Reported measurements

ZnFe2O4 (ceramic, sintered at 1300 C, 293 K) by measurement -> thermal conductivity 0.0406 W/(cm K)
SnO2 by measurement -> thermal conductivity 0.29 W/(cm K)
H2O (ice, 273 K) by measurement -> thermal conductivity 0.02 W/(cm K)
Rh (573 K) by measurement -> thermal conductivity 1.4 W/(cm K)
InAs (near-intrinsic, 300 K) by measurement -> thermal conductivity 0.27 W/(cm K)
ZrC (NaCl type) by measurement -> thermal conductivity 0.2 W/(cm K)
Al2O3 (ceramic, packaging substrate material) by measurement -> thermal conductivity 0.17 W/(cm K)
SiC (P63mc, 1e+17 carriers per cm³, 6H, doped at about 1e17 cm-3, 300 K) by measurement -> thermal conductivity 4.9 W/(cm K)
SiC (P63mc, 1.4e+16 carriers per cm³, 6H, p-type, in the basal plane, 298 K) by measurement -> thermal conductivity 4 W/(cm K)
C (Fd-3m, diamond, type IIa, 200 K) by measurement -> thermal conductivity 40.4 W/(cm K)
Ni (purity at least 99.9%, 5 K) by measurement -> thermal conductivity 3.16 W/(cm K)
Rb (312.04 K) by measurement -> thermal conductivity 0.581 W/(cm K)
CdTe (n-type, 300 K) by measurement -> thermal conductivity 0.075 W/(cm K)
Nb (purity at least 99.9%, 100 K) by measurement -> thermal conductivity 0.552 W/(cm K)
Fe (bcc, 99.998% pure, annealed, 300 K) by measurement -> thermal conductivity 0.803 W/(cm K)
C (diamond, type IIb, 273.2 K) by measurement -> thermal conductivity 15.2 W/(cm K)